According to lab measurements, LiNbO3 (largest coefficient) has a Pockels coefficient of 30.8 pm/V.